{"formula": "Tl2Ba2CuO6 (ceramic, 2201, nominal oxygen content)", "source": "experimental", "superconducting temperature [K]": 90}
{"formula": "Zn", "source": "experimental", "superconducting temperature [K]": 0.91}
{"formula": "YBa2Cu2.8Fe0.2O7.07 (polycrystal)", "source": "experimental", "superconducting temperature [K]": 58}
{"formula": "BiPd2 (P63/mmc, B8_1)", "source": "experimental", "superconducting temperature [K]": 4}